In the laboratory, CaS4O6 (at 589 nm, least principal value) shows a refractive index of 1.535.
In the laboratory, CrCl3 (at 589 nm, only one index listed) shows a refractive index of 2.
In the laboratory, Na2Mg(SO4)2(H2O)4 (at 589 nm, bloedite, middle principal value) shows a refractive index of 1.488.
In the laboratory, Ta2O5 (film, at 550 nm, reactive low voltage ion plated, arc current 40 A, O2 pressure 20e-4 mbar) shows a refractive index of 2.24.
In the laboratory, Si (Fd-3m, at 1350 nm, diamond) shows a refractive index of 3.4975.
According to lab measurements, HCaZn2(AsO4)2(OH) (at 589 nm, prosperite, middle principal value) has a refractive index of 1.748.
According to lab measurements, LiNb0.03Ta0.97O3 (at 900 nm, along c, 293 K) has a refractive index of 2.1507.
In the laboratory, ZnCO3 (at 589 nm, rhombohedral, along c) shows a refractive index of 1.62.
According to lab measurements, Rb2Mg(CrO4)2(H2O)6 (at 589 nm, middle principal value) has a refractive index of 1.633.
In the laboratory, ZrSiO4 (zircon, average over directions) shows a refractive index of 1.95.
In the laboratory, HIO3 (at 400 nm, α, greatest principal value, 293 K) shows a refractive index of 2.0808.
According to lab measurements, K2Pt(CNS)6 (at 589 nm, along c) has a refractive index of 1.82.
According to lab measurements, SiO2 (P42/mnm, at 589 nm, stishovite, mean index) has a refractive index of 1.806.
In the laboratory, CeO2 (film, crystalline sol-gel coating) shows a refractive index of 2.11.
According to lab measurements, FeO(OH) (at 671 nm, goethite, least principal value) has a refractive index of 2.21.
According to lab measurements, NaAlSiO4 (at 589 nm, carnegieite (triclinic), least principal value) has a refractive index of 1.509.
In the laboratory, BeAlSiO4(OH) (at 589 nm, euclase, middle principal value) shows a refractive index of 1.656.
In the laboratory, SiO2 (at 589 nm, β-quartz, high-temperature phase, in the basal plane) shows a refractive index of 1.533.
According to lab measurements, Be2(BO3)(OH) (Pbca, at 589 nm, hambergite, greatest principal value) has a refractive index of 1.617.
In the laboratory, FeWO4 (at 671 nm, ferberite, Li line) shows a refractive index of 2.4.
In the laboratory, Si3N4 (amorphous, film, nominal value for stoichiometric nitride) shows a refractive index of 2.
In the laboratory, Ca10B2Si8O29(H2O)12 (at 589 nm, oyelite, greatest principal value) shows a refractive index of 1.613.
In the laboratory, CdS (at 225.4 nm, uniaxial (hexagonal) crystal, along c) shows a refractive index of 2.34.
According to lab measurements, Cd(NH3)4SeSO3 (at 589 nm, middle principal value) has a refractive index of 1.64.
According to lab measurements, NaCl (Fm-3m, at 540 nm, rock salt) has a refractive index of 1.54.
According to lab measurements, Be3Al2Si6O18 (at 589 nm, beryl (emerald), natural emerald from Mozambique, with impurities, in the basal plane) has a refractive index of 1.592.
In the laboratory, BaSO4 (Pnma, at 589 nm, barite, single listed value) shows a refractive index of 1.64.
According to lab measurements, KHCO3 (at 589 nm) has a refractive index of 1.482.
According to lab measurements, Al11(PO4)9(OH)6(H2O)38 (at 589 nm, vashegyite) has a refractive index of 1.488.
In the laboratory, KAlSi2O6 (at 589 nm, leucite, mean of principal indices) shows a refractive index of 1.507.
In the laboratory, KNbO3 (at 1060 nm, orthorhombic perovskite, along a) shows a refractive index of 2.22.
According to lab measurements, KIO4 (at 589 nm, tetragonal, anisotropic crystal) has a refractive index of 1.63.